{"formula": "U (typical value)", "source": "lab-measured", "longitudinal speed of sound [m/s]": 3400}
{"formula": "Al2O3 (sapphire, along c)", "source": "lab-measured", "longitudinal speed of sound [m/s]": 11200}
{"formula": "SiO2 (α-quartz, constant D, piezoelectrically stiffened, along a, 300 K)", "source": "lab-measured", "longitudinal speed of sound [m/s]": 5730}
{"formula": "Al0.88Mg0.12 (polycrystal, quenched solid solution, 293 K)", "source": "lab-measured", "longitudinal speed of sound [m/s]": 6370}
{"formula": "Fe3O4 (magnetite, average for the mineral)", "source": "lab-measured", "longitudinal speed of sound [m/s]": 7400}
{"formula": "LiNbO3 (along a)", "source": "lab-measured", "longitudinal speed of sound [m/s]": 6550}
{"formula": "Ti3GeC2 (312 MAX phase)", "source": "lab-measured", "longitudinal speed of sound [m/s]": 8230}
{"formula": "CdS (P63mc, wurtzite, thickness extensional, piezoelectrically stiffened, along c)", "source": "lab-measured", "longitudinal speed of sound [m/s]": 4500}
{"formula": "Ge (amorphous, film, electron-beam evaporated in UHV)", "source": "lab-measured", "longitudinal speed of sound [m/s]": 4000}
{"formula": "Sr (293 K)", "source": "lab-measured", "longitudinal speed of sound [m/s]": 2780}
{"formula": "Zn4Si2O7(OH)2(H2O) (hemimorphite, near b-c plane; along = direction cosines, along [-0.013,0.867,0.499], 298 K)", "source": "lab-measured", "longitudinal speed of sound [m/s]": 6020}
{"formula": "Si (along [100])", "source": "lab-measured", "longitudinal speed of sound [m/s]": 8430}
{"formula": "Pr (P63/mmc, α-La type (dhcp))", "source": "lab-measured", "longitudinal speed of sound [m/s]": 2660}
{"formula": "W (bcc)", "source": "lab-measured", "longitudinal speed of sound [m/s]": 5170}
{"formula": "Mg1.7Fe0.22SiH0.16O4 (Fd-3m, hydrous ringwoodite, aggregate average from single-crystal stiffnesses, 298 K)", "source": "lab-measured", "longitudinal speed of sound [m/s]": 9280}
{"formula": "CdS (along c)", "source": "lab-measured", "longitudinal speed of sound [m/s]": 4460}